[experimental] Nb3Sn: superconducting temperature = 18.4 K
[experimental] Nb (zero-resistance value): superconducting temperature = 9.25 K
[experimental] BiNb3 (Pm-3n, A15, high pressure and temperature phase): superconducting temperature = 3.05 K
[experimental] Al5Nb34V5Zr31Ti25 (Im-3m, polycrystal, bcc, arc-melted, nominal composition): superconducting temperature = 6.18 K
[experimental] Bi2Sr2Ca3Cu4O12 (2234, approximate value): superconducting temperature = 90 K
[experimental] Ho0.75Ti0.25Ba2Cu3O7 (ceramic, onset, transition extends to 85 K; nominal composition): superconducting temperature = 92 K
[experimental] Mo6S8 (hR15): superconducting temperature = 1.85 K
[experimental] Tl2Ba2CaCu2O8 (zero resistance): superconducting temperature = 106 K
[experimental] N0.91Nb0.82Ta0.18: superconducting temperature = 10.9 K
[experimental] Ca5C60: superconducting temperature = 8.3 K
[experimental] Tl2Ba2CuO6: superconducting temperature = 85 K
[experimental] Cu57Zr43 (amorphous, metallic glass, approximate value): superconducting temperature = 0.7 K
[experimental] Bi2Sr2CaCu2O8 (overdoped with excess oxygen, hole concentration p = 0.180): superconducting temperature = 86.5 K
[experimental] YBa2Cu3O6.77: superconducting temperature = 67.9 K
[experimental] HoBa2Cu3O7 (film, nominally fully oxygenated (O7-δ), 500 nm film on LaAlO3, transition width 0.5 K): superconducting temperature = 92 K
[experimental] YBa2Cu4O8 (Y124, approximate value): superconducting temperature = 81 K
[experimental] AsPd2 (hexagonal, annealed): superconducting temperature = 0.6 K
[experimental] Nb3Al0.5Ga0.5 (highest reported): superconducting temperature = 19 K
[experimental] Rh5P4 (CaFe2O4 type, oP28): superconducting temperature = 1.22 K
[experimental] Gd0.11TaS2(H2O)2: superconducting temperature = 2.1 K
[experimental] Li0.16ZrNCl: superconducting temperature = 14 K
[experimental] V3Si (Pm-3n, A15, ordered crystalline state): superconducting temperature = 17.1 K
[experimental] Tl1.7Ba2Ca1.06Cu2.32O8 (tetragonal, unspecified oxygen excess delta): superconducting temperature = 108 K
[experimental] Ti30Hf20Nb50: superconducting temperature = 7.5 K
[experimental] Cd2Re2O7 (pyrochlore, approximate value): superconducting temperature = 1 K
[experimental] BaPtSi3 (I4mm, BaNiSn3 type): superconducting temperature = 2 K
[experimental] AuIn2 (fixed-point device reference value): superconducting temperature = 0.208 K
[experimental] URu2Si2 (tetragonal): superconducting temperature = 1.28 K
[experimental] Tl2Ca2Ba2Cu3O10 (zero resistance, unspecified oxygen excess): superconducting temperature = 125 K
[experimental] Y0.999Gd0.001Ba2Cu3O6.59 (powder, slowly cooled from 650 C): superconducting temperature = 56 K
[experimental] H0.08Ta0.92 (cubic, bcc): superconducting temperature = 3.26 K
[experimental] La3Se4 (maximum over carrier concentration, n-type): superconducting temperature = 10 K